Experimental results

Sm(OH)2Cl (1s monoclinic) by measurement -> unit cell c = 6.743 Å
LiMnRuO4 (Fd-3m, spinel) by measurement -> unit cell a = 8.297 Å
CdCe2S4 (I-43d, Th3P4 type) by measurement -> unit cell a = 8.69 Å
MgFe2O4 (Fd-3m, ceramic, spinel, sintered at 910 C with 2.5 wt% Bi2O3, minor Bi24Fe2O39 second phase, 303 K) by measurement -> unit cell a = 8.389 Å
RbCl (Fm-3m, NaCl structure) by measurement -> unit cell a = 6.57 Å
Co2B (I4/mcm, powder, CuAl2 type) by measurement -> unit cell a = 5.016 Å, c = 4.22 Å
Si (Fd-3m, diamond, 298 K) by measurement -> unit cell a = 5.434 Å
Co(NH3)6(BF4)2 (J1_1 type) by measurement -> unit cell a = 11.3 Å